Experimental results

In the laboratory, Au (at 400 nm, 298 K) shows an extinction coefficient of 1.96.

In the laboratory, Ni (film, at 2.164 nm) shows an extinction coefficient of 0.00061.

In the laboratory, InSb (at 20000 nm) shows an extinction coefficient of 0.002.

In the laboratory, Cr (at 4762 nm) shows an extinction coefficient of 14.7.

According to lab measurements, Rh (at 589 nm) has an extinction coefficient of 4.67.

According to lab measurements, Cu (at 650 nm) has an extinction coefficient of 4.01.

In the laboratory, Cu (film, at 650 nm, thick annealed film) shows an extinction coefficient of 4.17.

In the laboratory, Pt (at 484 nm, 298 K) shows an extinction coefficient of 3.54.

According to lab measurements, TiSi2 (at 399.9 nm, C54, along b) has an extinction coefficient of 2.28.

According to lab measurements, InAs (at 43860 nm) has an extinction coefficient of 5.6.

According to lab measurements, Ni (film, at 398.2 nm, electrolytically deposited) has an extinction coefficient of 2.34.

According to lab measurements, Ni (at 580 nm, bulk sample) has an extinction coefficient of 3.9208.

In the laboratory, Ge (at 193 nm, 298 K) shows an extinction coefficient of 2.1.

In the laboratory, Hf (at 476.8 nm, along c) shows an extinction coefficient of 3.12.

According to lab measurements, BiF3 (film, at 10600 nm) has an extinction coefficient of 0.0008.

In the laboratory, Au (film, at 400 nm, very thin film, about 12.6 nm thick) shows an extinction coefficient of 1.73.